Measured properties

Measurements on ThAu2Ge2 (I4/mmm, powder, ThCr2Si2 type) yield a unit cell of a = 4.38 Å, c = 10.09 Å. Measurements on Ce2NiGa12 (P4/nbm) yield a unit cell of a = 6.11 Å, c = 15.51 Å. By experiment, one obtains for SiO2 (P213, cubic) a unit cell of a = 7.18 Å. Measurements on HgBa2Ca2Cu3O8 (tetragonal, unspecified oxygen excess) yield a unit cell of a = 3.85 Å, c = 15.82 Å. Measurements on HfS2 (along c) yield a unit cell of c = 5.86 Å. Measurements on Ca(H2PO4)2 (298 K) yield a unit cell of a = 7.56 Å, b = 8.25 Å, c = 5.55 Å. Measurements on Fe3C (orthorhombic) yield a unit cell of a = 4.51 Å, b = 5.08 Å, c = 6.73 Å. By experiment, one obtains for KMg3AlSi3O10F2 (ceramic, fluorophlogopite) a unit cell of a = 5.31 Å, b = 9.18 Å. By experiment, one obtains for K2CrF5 (298 K) a unit cell of a = 7.37 Å, b = 12.84 Å, c = 19.6 Å. By experiment, one obtains for NaIn(WO4)2 a unit cell of a = 10.08 Å, b = 5.81 Å, c = 5.03 Å. By experiment, one obtains for TiO2 (I41/amd, film, anatase, doped with 0.5 at.% Sm (nominal), sprayed on glass) a unit cell of a = 3.79 Å, c = 9.54 Å. By experiment, one obtains for YBa2Cu4O8 (orthorhombic Ammm) a unit cell of a = 3.84 Å, b = 3.87 Å, c = 27.22 Å.